Values from experiment

Q: What heat of adsorption has been measured for W (powder, initial heat, metal powder, for N2)?
A: 75 kcal/mol.

Q: What heat of adsorption has been measured for Fe (initial differential heat, zero-coverage limit, for C2H4)?
A: 68 kcal/mol.

Q: What heat of adsorption has been measured for W ((100) face, initial heat, for H2)?
A: 35 kcal/mol.

Q: What heat of adsorption has been measured for Fe ((110) face, dissociative, constant up to half monolayer, for H2)?
A: 26 kcal/mol.

Task: give the experimental result for Fe (metal-hydrogen bond energy, relative to free H atoms, for H).
Answer: heat of adsorption 68 kcal/mol

Q: What heat of adsorption has been measured for C (powder, graphite, graphitized carbon black, zero-coverage limit, for Ne, 59.5 to 94.3 K)?
A: 0.82 kcal/mol.

Task: give the experimental result for C (powder, graphite, graphitized carbon black Sterling MTG, isosteric, zero coverage, for C6H6).
Answer: heat of adsorption 9.4 kcal/mol

Task: give the experimental result for Ta (film, initial heat, evaporated film, for C2H4).
Answer: heat of adsorption 138 kcal/mol

Task: give the experimental result for Ti (film, initial heat, for CO, 273 K).
Answer: heat of adsorption 153 kcal/mol

Task: give the experimental result for Al2O3 ((1-102) face, sapphire (α), desorption energy, submonolayer coverage, C60 tends to form islands, for C60).
Answer: heat of adsorption 25 kcal/mol

Q: What heat of adsorption has been measured for Cr2O3 (initial heat, oxidized surface, for CO2, 298 K)?
A: 18 kcal/mol.

Task: give the experimental result for CoO (initial heat, slow chemisorption, for N2O).
Answer: heat of adsorption 50 kcal/mol